Reported measurements

## BaAl2Si3O10(H2O)4 (P-421m, at 589 nm, edingtonite, tetragonal, natural mineral, Old Kilpatrick, minor Ca, Na, K, greatest principal value)
Measured results
refractive index: 1.55

## SnO2 (mean index, rounded)
Measured results
refractive index: 2